Measured properties

HgTe (F-43m, zincblende (B3)) | experimental | unit cell a = 6.4 Å
AlAs (4 K) | experimental | unit cell a = 5.661 Å
Co2FeSi (Fm-3m, L21) | experimental | unit cell a = 5.64 Å
W20O58 (powder, spark plasma sintered) | experimental | unit cell a = 12.08 Å, b = 3.782 Å, c = 23.62 Å
LiH (Fm-3m, rock-salt, 7LiH isotopic composition, 154 K) | experimental | unit cell a = 4.069 Å
U2N2P (P-3m1, hexagonal La2O3 type) | experimental | unit cell a = 3.803 Å
Mn0.622N0.378 (η, f.c. tetragonal, 37.8 at.% N, face-centred tetragonal cell) | experimental | unit cell a = 4.202 Å, c = 4.039 Å
PbDy3Nb6Cl15O6 (powder, cubic) | experimental | unit cell a = 13.954 Å
Ti2TlC (P63/mmc) | experimental | unit cell a = 3.15 Å, c = 13.98 Å
K2ZnF4 (I4/mmm, K2NiF4 type) | experimental | unit cell c = 13.05 Å
Ca9B26O34(OH)24Cl4(H2O)13 (ruitenbergite) | experimental | unit cell a = 19.88 Å, b = 9.715 Å, c = 17.551 Å
Ca14Mn3Be7Zn3Si14O52(OH)6 (samfowlerite) | experimental | unit cell a = 9.068 Å, b = 17.992 Å, c = 14.586 Å
Cu8GeS6 (β, cubic) | experimental | unit cell a = 9.9 Å
Ga2S3 (α, ordered-vacancy wurtzite type, monoclinic, Bb setting, unique axis c) | experimental | unit cell a = 11.094 Å, b = 9.578 Å, c = 6.395 Å
Fe (Fm-3m, γ, fcc, high-temperature phase) | experimental | unit cell a = 3.67 Å
K2U2O7 | experimental | unit cell a = 6.902 Å, b = 7.971 Å, c = 19.643 Å
BaYSi4N7 (hexagonal) | experimental | unit cell a = 6.057 Å, c = 9.859 Å
(SnSe)2.3VSe2 (film, VSe2 sublattice of misfit layer compound) | experimental | unit cell a = 3.456 Å
GdPd2P2 (I4/mmm, powder, ThCr2Si2 type) | experimental | unit cell a = 4.081 Å, c = 9.858 Å
TaAs2 (NbAs2 type) | experimental | unit cell a = 9.35 Å, b = 3.388 Å, c = 7.76 Å
Mg2Ge (Fm-3m, antifluorite) | experimental | unit cell a = 6.384 Å
Li2BeSiO4 (liberite) | experimental | unit cell a = 4.68 Å, b = 4.95 Å, c = 6.13 Å
Cu2GeS3 (monoclinic) | experimental | unit cell a = 6.449 Å, b = 11.319 Å, c = 6.428 Å
Fe3GeC0.45 (Pm-3m, perovskite) | experimental | unit cell a = 3.66 Å